Laboratory data

According to lab measurements, GaHo has a melting point of 1280 °C. In the laboratory, NbC (cubic, maximum of the carbide's melting curve) shows a melting point of 3600 °C. According to lab measurements, H2SO4(H2O)3 has a melting point of -36.4 °C. According to lab measurements, LaSi2 (tetragonal) has a melting point of 1525 °C. In the laboratory, Si2H6 shows a melting point of -131 °C. In the laboratory, Tl4HgI6 (congruent) shows a melting point of 396 °C. According to lab measurements, Cr3Si (congruent) has a melting point of 1770 °C. According to lab measurements, RbBr has a melting point of 687 °C. According to lab measurements, CsCl0.4Br0.6 has a melting point of 614 °C. According to lab measurements, Al6Si2O13 (mullite, approximate) has a melting point of 1890 °C. According to lab measurements, Tc (P63/mmc, hcp) has a melting point of 2140 °C. According to lab measurements, Nb2O5 (approximate) has a melting point of 1520 °C.